Laboratory data

Q: What Debye temperature has been measured for NaCl (elastic, 298 K)?
A: 316 K.

Q: What Debye temperature has been measured for NaCl (from heat capacity at T via T^3 law, calorimetric, 10 K)?
A: 308 K.

Task: give the experimental result for GaSe (P63/mmc, hexagonal, 0 K).
Answer: Debye temperature 190 K

Q: What Debye temperature has been measured for La1.85Ca0.15CuO4 (nominal oxygen content, calorimetric)?
A: 450 K.

Q: What Debye temperature has been measured for Y (determined at low temperature)?
A: 256 K.

Q: What Debye temperature has been measured for W (Im-3m, bcc, 298 K)?
A: 310 K.

Q: What Debye temperature has been measured for Pb (bulk metal)?
A: 86 K.

Task: give the experimental result for Mg2Si0.6Sn0.4 (polycrystal, Sb-doped; from T3 term counting one oscillator per formula unit, calorimetric).
Answer: Debye temperature 268 K

Q: What Debye temperature has been measured for Cu (fcc, approximate, temperature dependent)?
A: 310 K.

Task: give the experimental result for Te (for T near half the Debye temperature, calorimetric).
Answer: Debye temperature 130 K

Q: What Debye temperature has been measured for Hg (α)?
A: 87 K.

Task: give the experimental result for Nb0.056Mo0.209Re0.294Ru0.344Rh0.097 (hcp).
Answer: Debye temperature 378 K